Reported measurements

| formula | thermal conductivity [W/(m K)], experimental |
|---|---|
| Y3Al5O12 (Ia-3d, ceramic, garnet, Nd-doped, approximate value, 298 K) | 10 |
| Ag0.81In0.14Cd0.05 (15 mass% In, 5 mass% Cd, 298 K) | 56 |
| NaClO3 (273 K) | 1.1 |
| BN (film, hexagonal, 11 layers, suspended, exfoliated, in the basal plane, 300 K) | 360 |